Laboratory data

compound, source, Curie-Weiss temperature [K]
Fe0.00175Cu0.99825 (Curie-Weiss fit at high temperature), lab-measured, -3.6
"Mn2W(CN)8(H2O)8 (Curie-Weiss fit, paramagnetic state)", lab-measured, -5.1
"CePdIn (P-62m, Fe2P type, Curie-Weiss fit above 100 K, along a)", lab-measured, -65
EuB6, lab-measured, 15